Q: What Schottky barrier for electrons has been measured for Si (n-type, with IrSi3)?
A: 0.93 eV.

Task: give the experimental result for GaAs ((110) face, n-type, clean cleaved, unannealed, no Gummel-Scharfetter correction, with Au, 298 K).
Answer: Schottky barrier for electrons 1 eV

Task: give the experimental result for Si (n-type, 4e15 cm-3 P; hexagonal WSi2 formed at 450 C, with WSi2).
Answer: Schottky barrier for electrons 0.65 eV

Task: give the experimental result for CdS (n-type, chemically prepared surface, with Pd, 300 K).
Answer: Schottky barrier for electrons 0.61 eV